Reported measurements

FeSO4(H2O)4 (rozenite, for Fe) was studied experimentally, and its quadrupole splitting equals 3.17 mm/s.
As measured, Np3O8 (for Np, 77 K) is found to have a quadrupole splitting of 1.4 mm/s.
As measured, CaFeAlSiO6 (pyroxene, tetrahedral Fe3+, for Fe, 298 K) is found to have a quadrupole splitting of 1.58 mm/s.
As measured, SrFe10O19 (P63/mmc, powder, magnetoplumbite, 2b site, nominal Fe-deficient composition, for Fe, 298 K) is found to have a quadrupole splitting of 2.22 mm/s.
CaLaBaCu2.88Fe0.12O7 (P4/mmm, doublet B, Fe at Cu(1) site, fivefold pyramidal oxygen coordination, for Fe, 298 K) was studied experimentally, and its quadrupole splitting equals 1.16 mm/s.
As measured, CaZrTi0.8Nb0.6Fe0.6O7 (polycrystal, zirconolite, octahedral Fe site, for Fe, 298 K) is found to have a quadrupole splitting of 0.74 mm/s.
Ca3Fe1.8Al0.1Sn0.1Si3O12 (garnet, for Sn, 298 K) was studied experimentally, and its quadrupole splitting equals 0.42 mm/s.
CaMg0.74Fe0.52Si1.74O6 (ferri-diopside, Fe3+ at the tetrahedral (Si) site; synthetic, small Fe2+ substitution for Mg, for Fe) was studied experimentally, and its quadrupole splitting equals 1.49 mm/s.
As measured, Li2FeS2 (powder, tetrahedral Fe site 2, for Fe) is found to have a quadrupole splitting of 1.61 mm/s.
As measured, (Y0.84Sr0.16)Sr2Cu2.77Fe0.01(SO4)0.22O6.12 (Pmmm, polycrystal, species A, fourfold planar Cu(1) site, for Fe, 298 K) is found to have a quadrupole splitting of 1.97 mm/s.
As measured, Er13.5Fe44.5B42 (for Fe, 4.2 K) is found to have a quadrupole splitting of 0.53 mm/s.
Li0.62Ti0.32Fe2.03O4 (Fd-3m, powder, spinel, A site, from magnetic sextet, for Fe, 298 K) was studied experimentally, and its quadrupole splitting equals 0.04 mm/s.